Laboratory data

In the laboratory, LiNbO3 (299 K) shows a piezoelectric coefficient e33 of 1.77 C/m². According to lab measurements, Ba0.4Na0.2NbO3 (orthorhombic mm2) has a piezoelectric coefficient e33 of 4.15 C/m². In the laboratory, ZnS (P63mc, wurtzite) shows a piezoelectric coefficient e33 of 0.265 C/m². According to lab measurements, Al0.85Sc0.15N (film, c-textured film) has a piezoelectric coefficient e33 of 2.14 C/m². In the laboratory, AlN (film) shows a piezoelectric coefficient e33 of 1.03 C/m². In the laboratory, ZnO shows a piezoelectric coefficient e33 of 1.32 C/m². According to lab measurements, PbTiO3 (tetragonal) has a piezoelectric coefficient e33 of 3.35 C/m². According to lab measurements, ZnO (298 K) has a piezoelectric coefficient e33 of 1.14 C/m².